{"formula": "SrTb2S4 (orthorhombic)", "source": "experimental", "melting point [°C]": 1859}
{"formula": "FeSb2S4 (berthierite, incongruent, to pyrrhotite and melt)", "source": "experimental", "melting point [°C]": 563}